formula	magnetic order (measured)
PbFe0.5Nb0.5O3 (with weak ferromagnetism around 10 K, B-site disordered)	antiferromagnetic
DyAl (orthorhombic DyAl type)	antiferromagnetic
Pb2CoTeO6 (hexagonal perovskite)	antiferromagnetic
FeWO4 (monoclinic)	antiferromagnetic
Na8Al6Si6O24 (sodalite, sodium electrosodalite, Na-loaded)	antiferromagnetic
FePd1.6Pt1.4 (Pm-3m, ordered Cu3Au type, canted iron moments, below about 140 K)	ferrimagnetic
DyVO3 (orthorhombic)	antiferromagnetic
CuNi0.5Mn1.5O4 (Fd-3m, spinel)	ferrimagnetic
Mn2As0.20Sb0.80 (P4/nmm, Mn2Sb type, tetragonal, ferrimagnetic above exchange inversion temperature)	antiferromagnetic
CsFeF3 (6H hexagonal perovskite)	ferrimagnetic
EuO (undoped)	ferromagnetic
FeCl2 (metamagnetic, in weak fields)	antiferromagnetic